Laboratory data

Experiments find that Ba1.14Mo8O16 (Mo1-O8 edge, distorted cluster, for Mo-O) has a bond length of 1.894 Å.
Experiments find that Li0.5La0.5TiO3 (rhombohedral perovskite, two short bonds of square-planar Li site, for Li-O) has a bond length of 1.81 Å.
Experiments find that SnS (Pnma, shortest bond, one per Sn, for Sn-S, along a, 298 K) has a bond length of 2.612 Å.
Experiments find that RbBr (Fm-3m, NaCl type, for Rb-Br) has a bond length of 3.44 Å.
Experiment gives PbCrO4 (crocoite, mean over CrO4 tetrahedron, for Cr-O) a bond length of 1.65 Å.
Experiment gives TbB4 (P4/mbm, UB4 type, B(3)-B(3)', within octahedron, for B-B) a bond length of 1.813 Å.
Experiment gives MgH2 (P42/mnm, rutile, two of the six bonds in the octahedron, for Mg-H) a bond length of 1.955 Å.
Experiments find that Tl2Ba2CaCu2O8 (2212, to O1 site, for Ba-O, 90 K) has a bond length of 2.785 Å.
Experiments find that KFeSe2 (C2/c, for Fe-Se) has a bond length of 2.363 Å.
Experiment gives RhSi (P213, FeSi type, for Si-Si) a bond length of 2.9 Å.
Experiment gives NaAlSi2O6 (C2/c, jadeite, mean distance, six-coordinated Al, for Al-O, 300 K) a bond length of 1.93 Å.
Experiment gives Ca2IN (for Ca-I) a bond length of 3.28 Å.
Experiment gives Mg0.75Fe1.10Mn0.15SiO4 (Pnma, olivine (hortonolite), M1 site, polyhedron mean, for (Fe,Mg)-O) a bond length of 2.135 Å.
Experiment gives Ce4As3 (I-43d, powder, anti-Th3P4 type, for Ce-As) a bond length of 2.998 Å.
Experiments find that Hg2PbI2S2 (P4/mbm, for Hg-S) has a bond length of 2.382 Å.
Experiments find that Ca(BO2)2 (Pbcn, shortest of three B-O distances, for B-O) has a bond length of 1.32 Å.
Experiments find that V2O5 (shortest V-O bond, to singly coordinated O, for V-O) has a bond length of 1.585 Å.
Experiments find that Rb2H2P2O7(H2O)0.5 (acidic O-H, second of two hydrogen bonds, for O-H) has a bond length of 1.12 Å.
Experiment gives Hg2Cl2 (β, tetragonal, for Hg-Hg) a bond length of 2.6 Å.
Experiments find that KMnF3 (Pm-3m, cubic perovskite, for K-F) has a bond length of 2.963 Å.
Experiment gives Mn3Cu0.5Ge0.5N (antiperovskite, approximate PDF peak position, for Mn-N, 300 K) a bond length of 1.9 Å.
Experiments find that Hg2F2 (tetragonal, for Hg-Hg) has a bond length of 2.53 Å.
Experiment gives Eu(OH)3 (for Eu-O) a bond length of 2.428 Å.
Experiment gives BaCo2(PO4)2 (O bonded to Co, for P-O) a bond length of 1.555 Å.